| compound | band gap [eV], measured |
|---|---|
| FeSi2 (Cmce, β, indirect, p-type, extrapolated to 0 K, exciton binding energy of 12.6 meV assumed, optical absorption, 0 K) | 0.83 |
| BaSe (Fm-3m, NaCl type, indirect, X conduction band to Gamma valence band, 2 K) | 3.42 |